Measured properties

By experiment, one obtains for Mo (Im-3m, polycrystal, bcc, derived from measured elastic moduli) a Poisson's ratio of 0.31.